| formula | Debye temperature [K], experimental |
|---|---|
| Ge (low-temperature T^3 law, calorimetric) | 363 |
| Mn1.08Bi (QHTP (quenched high-temperature phase), calorimetric) | 145 |